Experimental results

Task: give the experimental result for Sn (Fd-3m, gray).
Answer: zone-centre LO phonon 6 THz

Task: give the experimental result for Ge (cubic).
Answer: zone-centre LO phonon 9 THz

Task: give the experimental result for BaO (Fm-3m, rock salt, 300 K).
Answer: zone-centre LO phonon 13.02 THz

Task: give the experimental result for InP (F-43m, zincblende).
Answer: zone-centre LO phonon 10.32 THz

Task: give the experimental result for GaP (F-43m, zincblende).
Answer: zone-centre LO phonon 12.25 THz

Q: What zone-centre LO phonon has been measured for PbTe (low wavevector limit)?
A: 3.2 THz.